compound	standard entropy (experimental) [J/(mol K)]
CsBr (cubic, 298 K)	113
ZnO (298 K)	43.51
FeCr2O4 (chromite, 298.15 K)	146.02
SrZrO3 (298 K)	115.1
Ca2SiO4 (larnite, 298 K)	127.6
Li2BeF4	130.54
SO3 (β, 298 K)	70.7
Tl2Se (tetragonal, 298 K)	172
Pb (298 K)	64.94
MgSO3(H2O)6 (trigonal, 298 K)	351
CuS (P63/mmc, covellite, 298 K)	66.5
Ho (298 K)	75.42
Tl2CO3 (298 K)	155
Ag2O (Pn-3m, Cu2O type, 298 K)	122
CaCO3 (298 K)	88.7
(Co(NH3)6)(NO3)3 (298.15 K)	469